Reported measurements

Measurements on Be yield an elastic constant C33 of 342 GPa.
By experiment, one obtains for CdSe (hexagonal, 298 K) an elastic constant C33 of 81.7 GPa.